According to lab measurements, MnS (at 589 nm, 6-coordinate polymorph) has a refractive index of 2.7.